Experimental results

Task: give the experimental result for AlN (P63mc, wurtzite).
Answer: elastic constant C13 106 GPa